Experimental results

Cu0.686Zn0.314 (approximate; composition converted from weight percent, 77 K) | measured | thermal conductivity 48 W/(m K)
Ta2AlC (300 K) | measured | thermal conductivity 28 W/(m K)
Mo (298 K) | measured | thermal conductivity 134 W/(m K)
Cr2GeC (211 MAX phase, lattice part, 298 K) | measured | thermal conductivity 10 W/(m K)
Ag (273 K) | measured | thermal conductivity 436 W/(m K)
Cr (280 K) | measured | thermal conductivity 96 W/(m K)
Bi2S3 (Pnma, polycrystal, lattice part, doped with 0.5 wt% SnCl4, 323 K) | measured | thermal conductivity 0.87 W/(m K)
B (1273 K) | measured | thermal conductivity 4.8 W/(m K)
B4C (ceramic, density 2408 kg/m3, 294 K) | measured | thermal conductivity 27 W/(m K)
Yb0.056Y0.944Al3(BO3)4 (Yb 5.6 at.%, 300 K) | measured | thermal conductivity 4.7 W/(m K)
B (amorphous) | measured | thermal conductivity 3.2 W/(m K)
MgO (crystalline state, 973 K) | measured | thermal conductivity 7.6 W/(m K)